Experimental results

formula & method & Curie-Weiss temperature [K] \\
\hline
Ho0.8Lu0.2B12 (approximate) & experiment & -14 \\
YBa2(Cu0.91Fe0.09)3O6.1 (quenched sample, at 50 Oe, fit with temperature-independent term) & experiment & -1 \\
SmRu2Si2 & experiment & 14.4 \\
PaCl4 (body-centred tetragonal) & experiment & 157 \\
MnF2 (P42/mnm, rutile) & experiment & -80 \\
PrCu2In (Fm-3m, L2_1 (Heusler)) & experiment & -35 \\
DyFe4P12 (Im-3, filled skutterudite) & experiment & 0.6 \\
LiCoPO4 (Pnma) & experiment & -90 \\
CoTiO3 (R-3, ilmenite) & experiment & -4.5 \\
NdCr4Al8 (I4/mmm, ThMn12 type) & experiment & -11 \\
Tb2Ti2O7 (Fd-3m, pyrochlore, crystal-field contribution excluded) & experiment & -13 \\
HoAl & experiment & 17 \\
Dy0.33Ho0.33Er0.33Ni (Pnma, polycrystal, FeB type, fit 150-300 K) & experiment & 13 \\
ZnCr2O4 (Fd-3m, spinel) & experiment & -390 \\
NiO1.95 (powder, O3, metastable, delithiated) & experiment & 85 \\
Er2(SO4)3(H2O)8 & experiment & -1.9 \\
Fe1.5Cr(CN)6(H2O)7.5 & experiment & 27 \\
Co(NO3)2(H2O)6 & experiment & 8 \\
TbIr2Si2 (I4/mmm, ThCr2Si2 type) & experiment & 42 \\
V3O7 (C2/c) & experiment & 4 \\
Mn0.25TaS2 (fit above 650-700 K) & experiment & -20 \\
VF2 (P42/mnm, rutile) & experiment & -90 \\
YbB66 & experiment & -30 \\
GdMn6Sn6 & experiment & 139 \\
Ho (P63/mmc, hcp) & experiment & 87 \\
Gd2Ti2O7 (Fd-3m, pyrochlore) & experiment & -10 \\
Fe2(PO4)Cl (Curie-Weiss fit, 9-78 K) & experiment & -29 \\
LiCrO2 (R-3m, α-NaFeO2 type) & experiment & -570 \\
Fe4(Fe(CN)6)3(H2O)14.5 (fit above 77 K) & experiment & 14.7 \\
Na5Fe2CoF14 (powder) & experiment & -100 \\
Gd0.54Er0.46NiAl & experiment & 36.4 \\
ErMn2 (P63/mmc, hexagonal Laves C14) & experiment & 14 \\